Experimental results

Researchers measured Pu5Si3 and found that its density is 11.982 g/cm³.
When Pu (α, monoclinic) is measured, the density is 19.86 g/cm³.